Measured properties

According to lab measurements, SiO2 (amorphous, 100 K) has a linear thermal expansion coefficient of -0.53 10⁻⁶/K.

According to lab measurements, ZrC (Fm-3m, NaCl type, 298 to 1073 K) has a linear thermal expansion coefficient of 6.7 10⁻⁶/K.

According to lab measurements, Rh (at STP) has a linear thermal expansion coefficient of 8 10⁻⁶/K.

According to lab measurements, WSi2 (film, co-sputtered on Si and GaAs, average) has a linear thermal expansion coefficient of 6 10⁻⁶/K.

According to lab measurements, LiAlSi2O6 (keatite type, along c, 293 to 1073 K) has a linear thermal expansion coefficient of 7.9 10⁻⁶/K.

According to lab measurements, KAlSi3O8 (adularia, along principal axis 3, 313 K) has a linear thermal expansion coefficient of -1.5 10⁻⁶/K.

According to lab measurements, ZnS (polycrystal, multispectral grade, vapor deposited, 298 K) has a linear thermal expansion coefficient of 7 10⁻⁶/K.

According to lab measurements, PbSe (293 K) has a linear thermal expansion coefficient of 20 10⁻⁶/K.

According to lab measurements, W (Im-3m, bcc, 2300 K) has a linear thermal expansion coefficient of 7.26 10⁻⁶/K.

According to lab measurements, Mg2Al4Si5O18 (ceramic, cordierite, textured, extruded from talc and kaolin, fired at 1400 C, along extrusion direction, 298 to 1273 K) has a linear thermal expansion coefficient of 0.7 10⁻⁶/K.

In the laboratory, V (100 K) shows a linear thermal expansion coefficient of 4 10⁻⁶/K.

In the laboratory, Al2O3 (ceramic, 99.5% purity, 3.8 g/cm3) shows a linear thermal expansion coefficient of 8.2 10⁻⁶/K.

In the laboratory, Cr2O3 (R-3c, corundum, along a, 298 to 1343 K) shows a linear thermal expansion coefficient of 7.85 10⁻⁶/K.

According to lab measurements, NH4H2AsO4 (along c, 293 K) has a linear thermal expansion coefficient of 1 10⁻⁶/K.

According to lab measurements, Pd (Fm-3m, fcc, 273 to 373 K) has a linear thermal expansion coefficient of 11.1 10⁻⁶/K.

In the laboratory, Si3N4 (ceramic, 298 to 573 K) shows a linear thermal expansion coefficient of 2 10⁻⁶/K.

According to lab measurements, Rh (293 K) has a linear thermal expansion coefficient of 8.55 10⁻⁶/K.

In the laboratory, Al2O3 (ruby, Cr-doped, 1.6e19 cm-3, 300 K) shows a linear thermal expansion coefficient of 5.8 10⁻⁶/K.

According to lab measurements, SiC (chemical vapour deposited) has a linear thermal expansion coefficient of 2.2 10⁻⁶/K.

According to lab measurements, Ti4O7 has a linear thermal expansion coefficient of 8 10⁻⁶/K.

In the laboratory, Cd (polycrystal, directional average of measured single-crystal data, 100 K) shows a linear thermal expansion coefficient of 26.9 10⁻⁶/K.

In the laboratory, KZr2(PO4)3 (mean linear coefficient, 73 to 1773 K) shows a linear thermal expansion coefficient of -0.29 10⁻⁶/K.

In the laboratory, Al2O3 (ceramic, mean coefficient, 773 K) shows a linear thermal expansion coefficient of 7.7 10⁻⁶/K.

In the laboratory, Sn (304 K) shows a linear thermal expansion coefficient of 24.1 10⁻⁶/K.